{"formula": "GaN (P63mc, wurtzite, A valence band, approximate)", "source": "measured", "hole mass [m_e]": 0.8}
{"formula": "Si (lowest hole mass)", "source": "measured", "hole mass [m_e]": 0.16}
{"formula": "PbSe (band curvature, transverse, 298 K)", "source": "measured", "hole mass [m_e]": 0.047}
{"formula": "InSb (p-type, light holes, 77 K)", "source": "measured", "hole mass [m_e]": 0.0158}
{"formula": "PbTe (density-of-states)", "source": "measured", "hole mass [m_e]": 0.14}
{"formula": "GaSb (zincblende, heavy holes, 300 K)", "source": "measured", "hole mass [m_e]": 0.283}
{"formula": "GaAs (combined heavy- and light-hole bands)", "source": "measured", "hole mass [m_e]": 0.5}
{"formula": "GaAs (F-43m, zincblende, split-off, 300 K)", "source": "measured", "hole mass [m_e]": 0.155}
{"formula": "PbSe (band curvature mass, single valley, transverse, 298 K)", "source": "measured", "hole mass [m_e]": 0.047}
{"formula": "CdS (along c)", "source": "measured", "hole mass [m_e]": 5}
{"formula": "GeTe (α, heavy holes)", "source": "measured", "hole mass [m_e]": 5}
{"formula": "GaP (F-43m, zincblende)", "source": "measured", "hole mass [m_e]": 0.62}
{"formula": "GaP (F-43m, zincblende, along [111], heavy holes, 300 K)", "source": "measured", "hole mass [m_e]": 0.67}
{"formula": "InP (F-43m, zincblende, heavy holes)", "source": "measured", "hole mass [m_e]": 0.53}
{"formula": "SnSe", "source": "measured", "hole mass [m_e]": 0.15}
{"formula": "GaSb (F-43m, zincblende, light holes)", "source": "measured", "hole mass [m_e]": 0.052}
{"formula": "CuInTe2 (I-42d, chalcopyrite, light holes)", "source": "measured", "hole mass [m_e]": 0.097}
{"formula": "CdTlSe2 (α (trigonal))", "source": "measured", "hole mass [m_e]": 0.65}
{"formula": "ZnO (P63mc, wurtzite, along c)", "source": "measured", "hole mass [m_e]": 0.31}
{"formula": "Pb0.94Mn0.06Se (Fm-3m, 4.8e+20 carriers per cm³, NaCl type, conductivity effective mass, p-type, approximate, 77 K)", "source": "measured", "hole mass [m_e]": 0.44}
{"formula": "Sb2Te3 (R-3m, lower valence band, density-of-states)", "source": "measured", "hole mass [m_e]": 0.97}
{"formula": "Si (density-of-states, heavy holes)", "source": "measured", "hole mass [m_e]": 0.523}
{"formula": "ZnO (hexagonal (C6v), A band, along c)", "source": "measured", "hole mass [m_e]": 0.59}
{"formula": "InAs (F-43m, zincblende, split-off, averaged)", "source": "measured", "hole mass [m_e]": 0.14}